Laboratory data

TiO2 (I41/amd, anatase, indirect; bulk) by measurement -> band gap 3.2 eV
ZnS (P63mc, 8H) by measurement -> band gap 3.83 eV
Cu2BaSnSe4 by measurement -> band gap 1.8 eV
VO2 (monoclinic, semiconducting phase, 298 K) by measurement -> band gap 0.65 eV
MoSe2 (2H, three layers thick) by measurement -> band gap 1.34 eV
Al2O3 (in the basal plane) by measurement -> band gap 8.85 eV
InSb (F-43m, direct) by measurement -> band gap 0.17 eV
GaAs0.4P0.6 by measurement -> band gap 2.1 eV
Eu2Ge2Se7 by measurement -> band gap 1.71 eV
Bi2Te3 (R-3m, rhombohedral) by measurement -> band gap 0.1 eV
SnS2 (CdI2 type, berndtite) by measurement -> band gap 2.2 eV
Mg2Sn (indirect) by measurement -> band gap 0.36 eV
GaP (F-43m, zincblende, indirect, extrapolated to 0 K, from exciton data, wavelength modulated transmission, 0 K) by measurement -> band gap 2.35 eV
Xe (solid, at zone centre, from ionization limit of Γ(3/2) exciton series, VUV absorption exciton series) by measurement -> band gap 9.3 eV
CdS (P63mc, wurtzite, bulk) by measurement -> band gap 2.5 eV
Zn0.3Cd0.7O (film, film grown by plasma-enhanced MOCVD) by measurement -> band gap 1.85 eV